ZnTe (300 K) was studied experimentally, and its unit cell equals a = 6.1 Å. As measured, In (I4/mmm, A6, face-centred tetragonal cell, 298 K) is found to have a unit cell of a = 4.6 Å, c = 4.95 Å. TlFeI3 (powder, NH4CdCl3 type, 293 K) was studied experimentally, and its unit cell equals a = 9.97 Å, b = 4.24 Å, c = 15.98 Å. As measured, MgAl2Si2 (U1, needle precipitate in Al alloy) is found to have a unit cell of a = 4.05 Å, c = 6.74 Å.